In the laboratory, Fe (polycrystal, 100 K) shows a resistivity of 1.28 μΩ cm.

According to lab measurements, Nb (high purity, 273.15 K) has a resistivity of 12.5 μΩ cm.

According to lab measurements, Rh (Fm-3m, fcc, ideal resistivity, impurity part subtracted, 273.15 K) has a resistivity of 4.33 μΩ cm.

According to lab measurements, Sb (ideal, residual resistivity subtracted, 80 K) has a resistivity of 7.2 μΩ cm.